Values from experiment

Experiment gives Ba (low temperature, calorimetric) a Debye temperature of 116 K.
Experiment gives Pb (low-temperature limit T to 0, calorimetric) a Debye temperature of 107 K.